{"formula": "ThO2 (Fm-3m, fluorite, infrared-active F1u mode)", "source": "measured", "zone-centre TO phonon [cm⁻¹]": 283}
{"formula": "CsCl (low temperature)", "source": "measured", "zone-centre TO phonon [cm⁻¹]": 106}
{"formula": "KI (film, frequency of maximum absorption)", "source": "measured", "zone-centre TO phonon [cm⁻¹]": 98.11}
{"formula": "InP (F-43m, zincblende)", "source": "measured", "zone-centre TO phonon [cm⁻¹]": 304}